Values from experiment

formula & method & static permittivity \\
\hline
Nd2Ti2O7 (ceramic, at 9.1 GHz) & experiment & 36 \\